LiMo6Se8
Bandgap: 0 eV

RuSe2
Bandgap: 0.9 eV